Laboratory data

As measured, Cu2CoGeSe4 (orthorhombic) is found to have a unit cell of c = 5.5 Å. As measured, Mn0.992Fe2.008O4 (Fd-3m, spinel, quenched from 1400 C in 0.001 atm O2) is found to have a unit cell of a = 8.516 Å. PaOCl2 (orthorhombic) was studied experimentally, and its unit cell equals a = 15.25 Å, b = 17.86 Å, c = 4.01 Å. As measured, SnTa3 (Pm-3n, A15) is found to have a unit cell of a = 5.276 Å. PbFCl (tP6) was studied experimentally, and its unit cell equals a = 4.11 Å. As measured, Ru2Si3 (tetragonal) is found to have a unit cell of a = 5.52 Å. As measured, As2O3 (powder) is found to have a unit cell of a = 11.074 Å. As measured, Ba10(P0.9Mn0.1O4)6F2 (P63/m, apatite) is found to have a unit cell of a = 10.176 Å, c = 7.726 Å. As measured, WO3 (γ, setting P21/n, 573 K) is found to have a unit cell of a = 7.327 Å, b = 7.564 Å, c = 7.727 Å. As measured, Mg2Er8(SiO4)6O2 (P63/m, apatite) is found to have a unit cell of a = 9.28 Å, c = 6.58 Å. As measured, Mo3Ge (Pm-3n, cubic) is found to have a unit cell of a = 4.93 Å. As measured, Li14(Ge0.5P0.5O4)4 (powder, γII-Li3PO4 type) is found to have a unit cell of a = 10.7 Å, b = 6.181 Å, c = 5.06 Å.